Laboratory data

In the laboratory, CaFeSi2O6 (C2/c, hedenbergite, mean over six M1-O distances, synthetic, for Fe-O) shows a bond length of 2.13 Å.
In the laboratory, NaBr (for Na-Br) shows a bond length of 2.97 Å.